Measured properties

Measurements on FeF2 (at 589 nm, along c) yield a refractive index of 1.5.
By experiment, one obtains for Ge (at 248 nm) a refractive index of 1.4.
By experiment, one obtains for Al2O3 (R-3c, at 3800 nm, sapphire, birefringent) a refractive index of 1.7.
Measurements on DyCO3F (at 589 nm) yield a refractive index of 1.6.
By experiment, one obtains for Al6Si2O13 (at 589 nm, mullite, least principal value) a refractive index of 1.6.
By experiment, one obtains for Na3Sr(PO4)(CO3) (P21, at 589 nm, crawfordite, middle principal value) a refractive index of 1.6.
Measurements on Te (film, at 6000 nm, evaporated) yield a refractive index of 4.9.
Measurements on (NH4)4P2O7(H2O)1 (at 589 nm, monoclinic, middle principal value) yield a refractive index of 1.5.
Measurements on TiO2 (at 589 nm, rutile, along c) yield a refractive index of 2.9.
Measurements on Gd4GeO8 (at 589 nm, least principal value) yield a refractive index of 2.
By experiment, one obtains for Rh(NH3)5Cl3 (Pnma, at 589 nm, orthorhombic, middle principal value) a refractive index of 1.7.
Measurements on ZnS (at 1000 nm) yield a refractive index of 2.3.